Researchers measured Ho (below 20 K, helical with c-axis ferromagnetic component) and found that its magnetic order is ferromagnetic.

When Co2ZrAl is measured, the magnetic order is ferromagnetic.

When Mn0.9Ni0.9Ge (P63/mmc, Ni2In type) is measured, the magnetic order is ferromagnetic.

When U2Os3Al9 (Y2Co3Ga9 type) is measured, the magnetic order is antiferromagnetic.

When La0.7Ba0.3MnO3 is measured, the magnetic order is ferromagnetic.

Researchers measured TbNiC2 and found that its magnetic order is antiferromagnetic.

Researchers measured CeFe1.7Ir0.3Al10 and found that its magnetic order is antiferromagnetic.

Researchers measured U0.85Th0.15Sb (Type IA structure) and found that its magnetic order is antiferromagnetic.

Researchers measured NpC (changes to antiferromagnetic type I above Tc) and found that its magnetic order is ferromagnetic.

When HoPd2Si2 is measured, the magnetic order is antiferromagnetic.

Researchers measured Ba2NiWO6 (perovskite) and found that its magnetic order is antiferromagnetic.

Researchers measured Ge0.983Mn0.017Te (polycrystal, 1.3e+21 carriers per cm³, rhombohedrally distorted NaCl) and found that its magnetic order is ferromagnetic.